Measured properties

NaCl (Fm-3m, rock salt, 300 K) | experimental | Grüneisen parameter 1.573
NaI (Fm-3m, NaCl structure, thermodynamic, 298 K) | experimental | Grüneisen parameter 1.66
Co (298 K) | experimental | Grüneisen parameter 1.9
NaBr | experimental | Grüneisen parameter 1.56
Al | experimental | Grüneisen parameter 1.97
Mg2SiO4 (Pnma, forsterite, 1000 K) | experimental | Grüneisen parameter 1.12
MgO (thermodynamic, from αK_T/ρC_V) | experimental | Grüneisen parameter 1.55
KCl (lattice part, limit T near 0 K, as -dlnTheta0/dlnV) | experimental | Grüneisen parameter 0.32
ZnS (298 K) | experimental | Grüneisen parameter 0.63
Mg2SiO4 (1200 K) | experimental | Grüneisen parameter 1.15
Sr (Fm-3m, fcc, 293 K) | experimental | Grüneisen parameter 1.1
Al2O3 | experimental | Grüneisen parameter 1.18
Ti (derived from tabulated expansion, bulk modulus, density and specific heat) | experimental | Grüneisen parameter 1.364
P (white, 293 K) | experimental | Grüneisen parameter 1.28
NaCl (Fm-3m, NaCl structure) | experimental | Grüneisen parameter 1.62
Re | experimental | Grüneisen parameter 2.44
AgCl (Fm-3m, rock salt, 295 K) | experimental | Grüneisen parameter 2.316
KI (Fm-3m, NaCl structure, high-temperature limit) | experimental | Grüneisen parameter 1.47
Sn (tetragonal, from thermal expansion, bulk modulus and heat capacity) | experimental | Grüneisen parameter 2.25
Th | experimental | Grüneisen parameter 1.3
NaCl (polycrystal, low-temperature limit) | experimental | Grüneisen parameter 0.93
FeS2 (at normal volume (V/V0 = 1)) | experimental | Grüneisen parameter 1.5
Pd | experimental | Grüneisen parameter 2.23
RbF (Fm-3m, NaCl structure) | experimental | Grüneisen parameter 1.4